Values from experiment

Experiments find that SiO2 (quartz, 298 K) has a formation enthalpy of -907.9 kJ/mol. Experiments find that K2O2 (orthorhombic, 298 K) has a formation enthalpy of -495.8 kJ/mol. Experiment gives Cu2S (chalcocite, 298 K) a formation enthalpy of -80.1 kJ/mol. Experiments find that Ti2O3 (298 K) has a formation enthalpy of -1500 kJ/mol. Experiments find that Th(NO3)4(H2O)5 (orthorhombic, 298 K) has a formation enthalpy of -3021.7 kJ/mol. Experiment gives VN0.4 (hexagonal, 298 K) a formation enthalpy of -127 kJ/mol. Experiment gives W18O49 (monoclinic) a formation enthalpy of -13800 kJ/mol. Experiments find that NiCO3 (298 K) has a formation enthalpy of -680 kJ/mol. Experiments find that AuF3 (298 K) has a formation enthalpy of -360 kJ/mol. Experiment gives ZrO2 (monoclinic, 298 K) a formation enthalpy of -1100.6 kJ/mol. Experiments find that Ca2Fe2O5 (298 K) has a formation enthalpy of -2133.8 kJ/mol. Experiment gives Nd2O3 (A-type) a formation enthalpy of -1809 kJ/mol. Experiments find that MnFe2O4 (cubic, 298 K) has a formation enthalpy of -1226 kJ/mol. Experiments find that LiNO3 (trigonal, 298 K) has a formation enthalpy of -482.3 kJ/mol. Experiment gives MgCO3 (298 K) a formation enthalpy of -1105 kJ/mol. Experiment gives XeF6 (solid, 298.15 K) a formation enthalpy of -360 kJ/mol. Experiment gives Ca2FeAl2Si3O12(OH) (epidote, 298.15 K) a formation enthalpy of -6461.9 kJ/mol. Experiments find that Be2SiO4 (trigonal) has a formation enthalpy of -2145 kJ/mol. Experiment gives FeF3 (298 K) a formation enthalpy of -983.2 kJ/mol. Experiment gives TiH1.97 (298 K) a formation enthalpy of -120 kJ/mol. Experiment gives SiC (R3m, 15R, 298 K) a formation enthalpy of -65.6 kJ/mol. Experiments find that H3PO4 (relative to white phosphorus, 298.15 K) has a formation enthalpy of -1279 kJ/mol. Experiment gives Mo2B (tetragonal) a formation enthalpy of -106.8 kJ/mol. Experiments find that SrHPO4 (298 K) has a formation enthalpy of -1821.7 kJ/mol.